Measured properties

## Nb3Sn (Pm-3n, Cr3Si type, 75 at.% Nb, Nb-poor end of range)
Experimental results
unit cell: a = 5.289 Å

## Gd(Al0.5Co0.5)2 (P63/mmc, C14)
Experimental results
unit cell: a = 5.34 Å, c = 8.577 Å

## Re0.56Nb0.11Zr0.11Hf0.11Ti0.11 (P63/mmc, powder, hcp, 298 K)
Experimental results
unit cell: a = 5.255 Å, c = 8.593 Å

## Ag3PO4 (P-43n, H2_1 type)
Experimental results
unit cell: a = 6.01 Å

## CuTiCl4 (CdCl2 type, superstructure with doubled a axis)
Experimental results
unit cell: c = 17.64 Å

## FeSe2 (marcasite, 298 K)
Experimental results
unit cell: c = 3.583 Å

## Ca(BH4)2 (powder, Fddd, 298 K)
Experimental results
unit cell: a = 8.791 Å, b = 13.137 Å, c = 7.5 Å

## Cu39S28 (spionkopite)
Experimental results
unit cell: a = 22.962 Å, c = 41.429 Å

## Cu6PbO2(SeO3)2Cl5 (allochalcoselite, monoclinic)
Experimental results
unit cell: a = 18.468 Å, b = 6.147 Å, c = 15.314 Å

## Fe (Im-3m, β (bcc), 99.46% iron, 1133 K)
Experimental results
unit cell: a = 2.904 Å

## Ni2NbGa (Fm-3m, Cu2MnAl type)
Experimental results
unit cell: a = 5.958 Å

## MnS (F-43m, cubic, F-43m)
Experimental results
unit cell: a = 5.615 Å